According to lab measurements, I has a bulk modulus of 9.804 GPa. According to lab measurements, C (Fd-3m, diamond, isothermal, derived from measured elastic constants, 298 K) has a bulk modulus of 442 GPa. In the laboratory, InN (Fm-3m, rock-salt, high-pressure phase, zero-pressure value) shows a bulk modulus of 163 GPa. In the laboratory, CaCO3 (calcite, from single-crystal elastic constants) shows a bulk modulus of 70 GPa. According to lab measurements, HgTe (F-43m, zincblende) has a bulk modulus of 42.3 GPa. According to lab measurements, Mg2SiO4 (Pnma, forsterite (olivine), adiabatic, 298 K) has a bulk modulus of 129.5 GPa. According to lab measurements, SiC (ceramic, hot-pressed, sample density 3.177 g/cm3) has a bulk modulus of 213.1 GPa. In the laboratory, Nb (powder, isothermal, Birch-Murnaghan fit with K' fixed at 4.03) shows a bulk modulus of 171 GPa. According to lab measurements, NaCl (adiabatic, 300 K) has a bulk modulus of 25.209 GPa. In the laboratory, Ag (Fm-3m, fcc, derived from single-crystal elastic constants, 298 K) shows a bulk modulus of 103.8 GPa. In the laboratory, Al2O3 (R-3c, corundum type, Birch-Murnaghan fit, K' fixed at 4) shows a bulk modulus of 257 GPa. In the laboratory, LiBaF3 (cubic, adiabatic, from single-crystal elastic constants, 293 K) shows a bulk modulus of 74.24 GPa. According to lab measurements, La has a bulk modulus of 26.8 GPa. In the laboratory, K0.75Rb0.25Cl (Fm-3m, rock salt, adiabatic, from single-crystal constants, 300 K) shows a bulk modulus of 17.32 GPa. In the laboratory, TiB2 (ceramic, average over several tests) shows a bulk modulus of 246 GPa. According to lab measurements, NaCl (isothermal, converted from adiabatic, 596 K) has a bulk modulus of 18.98 GPa. According to lab measurements, Dy (P63/mmc, hcp) has a bulk modulus of 38.42 GPa. In the laboratory, FeBO3 (trigonal, adiabatic, Hill average of single-crystal stiffnesses, 298 K) shows a bulk modulus of 223.5 GPa. According to lab measurements, Ti2SC (Birch-Murnaghan fit) has a bulk modulus of 191 GPa. According to lab measurements, Al23O27N5 (Fd-3m, spinel) has a bulk modulus of 203 GPa. In the laboratory, C (P63/mmc, graphite) shows a bulk modulus of 34 GPa. In the laboratory, Al (approximate, rounded average value) shows a bulk modulus of 75 GPa. According to lab measurements, Al has a bulk modulus of 72.7 GPa. According to lab measurements, Al62Cu25.5Fe12.5 (icosahedral quasicrystal, Murnaghan EOS fit) has a bulk modulus of 139 GPa.